Values from experiment

As measured, TeO2 (film, β, about 1.5 nm thick, printed from liquid Te-Se) is found to have an optical gap of 3.7 eV.
As measured, Cu2O (powder, direct-transition Tauc plot, diffuse reflectance Tauc plot) is found to have an optical gap of 2.17 eV.
As measured, LiNbO3 (indirect, optical absorption) is found to have an optical gap of 3.28 eV.
RbBr (approximate one-photon absorption edge, two-photon data at 20 K and 80 K) was studied experimentally, and its optical gap equals 7.2 eV.
CdO (film, sputtered film, absorption edge not sharp, optical transmittance, 298 K) was studied experimentally, and its optical gap equals 2.5 eV.
As measured, GaAs (near-intrinsic, 300 K) is found to have an optical gap of 1.43 eV.
In2O3 (film) was studied experimentally, and its optical gap equals 3.65 eV.
As measured, Y2O3 is found to have an optical gap of 6.0 eV.
CuI (approximate one-photon absorption edge, 298 K) was studied experimentally, and its optical gap equals 3.1 eV.
Si0.776C0.224 (amorphous, film, hydrogenated a-SiC:H, glow discharge, deposited at 300 C, Tauc plot) was studied experimentally, and its optical gap equals 1.85 eV.
Al2O3 (sapphire, approximate value) was studied experimentally, and its optical gap equals 9.5 eV.
In2O3 (film, undoped, spin-coated film) was studied experimentally, and its optical gap equals 3.94 eV.
AlSb (0 K) was studied experimentally, and its optical gap equals 1.6 eV.
As measured, Cu2ZnSnS2.72Se1.28 (film, kesterite, nominal formula, Cu-poor film, S/(S+Se) from EDS, external quantum efficiency) is found to have an optical gap of 1.4 eV.
As measured, Zn3In2S6 (powder, hexagonal, Kubelka-Munk, exponent 1/2 plot; nanosheet microspheres, diffuse reflectance) is found to have an optical gap of 2.73 eV.
As measured, Si (amorphous, film, sputtered at 200 C, from linear extrapolation of sqrt(eps2)) is found to have an optical gap of 1.03 eV.
As measured, HfO2 (approximate value, optical absorption) is found to have an optical gap of 5.6 eV.
As measured, LiNbO3 is found to have an optical gap of 3.78 eV.
As measured, Ca2P2O7 is found to have an optical gap of 8.3 eV.
As measured, GaSb (0 K) is found to have an optical gap of 0.8 eV.
As measured, ZnPS3 is found to have an optical gap of 3.4 eV.
As measured, ZnSe (film, SILAR-grown, nanocrystalline, slightly Zn-rich) is found to have an optical gap of 2.8 eV.
WO3 (film, sputtered at 4.45% O2 partial pressure, on glass, optical absorption Tauc plot) was studied experimentally, and its optical gap equals 2.93 eV.
As2S3 (amorphous, film, spin-coated from ethanolamine solution, UV annealed 1 h, Tauc extrapolation) was studied experimentally, and its optical gap equals 2.32 eV.